Measured properties

formula & method & shear modulus [GPa] \\
\hline
Cu (isotropic Lame constant mu, 99.9% purity) & experiment & 46 \\